Experimental results

composition, source, unit cell
"GaN (film, nearly relaxed epilayer on sapphire, slight residual strain)", experimental, "a = 3.19 Å, c = 5.187 Å"
"U4O9 (α, cubic)", experimental, a = 21.77 Å
"CdPo (F-43m, sphalerite, 298 K)", experimental, a = 6.665 Å
"Se (R-3, rhombohedral)", experimental, "a = 11.36 Å, c = 4.43 Å"
Cu0.5Ag2.3Pb0.4Bi6.8S12 (benjaminite), experimental, "a = 13.3 Å, b = 4.07 Å, c = 20.21 Å"
"Ca10(VO4)6(OH)2 (P63/m, apatite)", experimental, c = 7.004 Å
"Tb2O3 (Ia-3, C-type (cubic Mn2O3 type))", experimental, a = 10.69 Å
Mn(PO3)2, experimental, "a = 9.943 Å, b = 9.144 Å, c = 4.968 Å"
"Co0.25Fe2.75O4 (Fd-3m, spinel)", experimental, a = 8.375 Å
"Rb0.8UO3Cl0.8 (monoclinic, non-stoichiometric, x about 0.8)", experimental, "a = 8.56 Å, b = 4.11 Å, c = 7.35 Å"
Na3P3O9(H2O)6, experimental, "a = 9.5 Å, b = 11.03 Å, c = 7.98 Å"
"Mg0.25Mn0.75Fe2O4 (Fd-3m, spinel, fraction of Mg on A sites 0.12)", experimental, a = 8.485 Å